Laboratory data

composition, source, melting point [°C]
SmB66 (cubic), measured, 2150
Cs0.8Sn4.3Bi10.6Se21, measured, 690
Re, measured, 3140
Au0.561Ag0.439, measured, 1020
Au0.561Ag0.439, measured, 1030
"PbS (Fm-3m, NaCl type)", measured, 1110
"Ca2Mg0.73Al0.54Si1.73O7 (melilite, minimum melting point of solid solution)", measured, 1390
CrSi2, measured, 1490
Sn2Sb6Se11 (congruent), measured, 561
ZnAs2 (P21/c), measured, 771
TaNi3, measured, 1500
"Pd (Fm-3m, fcc)", measured, 1550
SrTiO3 (perovskite), measured, 2080
"CaWO4 (I41/a, scheelite)", measured, 1560
"TeF6 (under pressure, sublimes at 1 atm)", measured, -38
Ti (commercially pure), measured, 1670